Experimental results

When KAlSi3O8 (sanidine, metastable congruent melting) is measured, the heat of fusion is 56 kJ/mol.

Researchers measured PbSO4 and found that its heat of fusion is 40.1 kJ/mol.

When Li (453.7 K) is measured, the heat of fusion is 3 kJ/mol.

When PbBr2 is measured, the heat of fusion is 17.95 kJ/mol.

Researchers measured HgI2 (β) and found that its heat of fusion is 18.83 kJ/mol.

When CsIO3 is measured, the heat of fusion is 13.01 kJ/mol.

Researchers measured SiO2 (α-quartz) and found that its heat of fusion is 8.5 kJ/mol.

Researchers measured Mg and found that its heat of fusion is 8.56 kJ/mol.

When LaBr3 is measured, the heat of fusion is 54 kJ/mol.

When BeO is measured, the heat of fusion is 85 kJ/mol.

When FeSi2 is measured, the heat of fusion is 88.7 kJ/mol.

Researchers measured NaAlSi3O8 (high albite) and found that its heat of fusion is 63 kJ/mol.

When BaCl2 is measured, the heat of fusion is 15.8 kJ/mol.

Researchers measured Na and found that its heat of fusion is 2.51 kJ/mol.

Researchers measured SiO2 (cristobalite) and found that its heat of fusion is 9.204 kJ/mol.

Researchers measured P4O10 (rhombic) and found that its heat of fusion is 67.36 kJ/mol.

When SiO2 (cristobalite) is measured, the heat of fusion is 9.58 kJ/mol.

When Ge (cubic) is measured, the heat of fusion is 36.9 kJ/mol.

When Cl2 (solid) is measured, the heat of fusion is 6.41 kJ/mol.

When NbF5 is measured, the heat of fusion is 12.2 kJ/mol.

Researchers measured Ne (solid, at triple point) and found that its heat of fusion is 0.346 kJ/mol.

Researchers measured Ni (Fm-3m, A1) and found that its heat of fusion is 17.5 kJ/mol.

When K2Cr2O7 is measured, the heat of fusion is 35.61 kJ/mol.

When Cu is measured, the heat of fusion is 13.46 kJ/mol.

Researchers measured Cs and found that its heat of fusion is 2.13 kJ/mol.

Researchers measured BaO and found that its heat of fusion is 58.6 kJ/mol.

Researchers measured Mg (hcp) and found that its heat of fusion is 8.48 kJ/mol.

Researchers measured H2O (ice) and found that its heat of fusion is 6.027 kJ/mol.

When MnCl2 (enthalpy term of linear free energy of melting) is measured, the heat of fusion is 37.66 kJ/mol.

When CuF2 is measured, the heat of fusion is 55 kJ/mol.

When Bi (trigonal) is measured, the heat of fusion is 11.05 kJ/mol.

Researchers measured Na2ZrCl6 and found that its heat of fusion is 17 kJ/mol.